## LiKSO4 (at 656 nm, in the basal plane)
Experimental results
refractive index: 1.4697

## Li (at 632.8 nm)
Experimental results
refractive index: 0.22

## RbTiOAsO4 (at 1064 nm, greatest principal value, 293 K)
Experimental results
refractive index: 1.8808

## Na2Ca5(SO4)6(H2O)3 (at 589 nm, least principal value)
Experimental results
refractive index: 1.5557

## Ge (film, infrared, within transparent range from 1.7 um)
Experimental results
refractive index: 4

## MgSe (at 589 nm)
Experimental results
refractive index: 2.48

## Ca5(PO4)3F (P63/m, about 1% Nd-doped, in the basal plane)
Experimental results
refractive index: 1.634

## KFe3(SO4)2(OH)6 (R-3m, at 589 nm, jarosite, along c)
Experimental results
refractive index: 1.715